Experimental results

[measured] CuInSnS4 (Fd-3m, spinel): density = 4.906 g/cm³
[measured] CrN: density = 6.12 g/cm³
[measured] KNO2 (Cm, monoclinic): density = 1.915 g/cm³
[measured] KMg3AlSi3O10(OH)2 (phlogopite, average, natural mica): density = 2.8 g/cm³
[measured] GeI4 (cubic, 299 K): density = 4.322 g/cm³
[measured] HgTe: density = 8.17 g/cm³
[measured] VAl3: density = 3.685 g/cm³
[measured] LiYF4 (tetragonal): density = 3.99 g/cm³